## GaSb (approximate value)
Experimental results
electron affinity: 4.06 eV

## InP (cubic, p-type)
Experimental results
electron affinity: 4.38 eV

## Ge (Fd-3m, diamond, 300 K)
Experimental results
electron affinity: 4 eV

## Ga2O3 (β, bulk)
Experimental results
electron affinity: 4 eV

## RbI
Experimental results
electron affinity: 1.2 eV

## SnO2 (film, 10% Mg-doped, spin-coated)
Experimental results
electron affinity: 4.85 eV

## Cu2O (approximate value)
Experimental results
electron affinity: 3.1 eV

## MgO (Fm-3m, NaCl type)
Experimental results
electron affinity: 0.7 eV

## ZrO2
Experimental results
electron affinity: 2.07 eV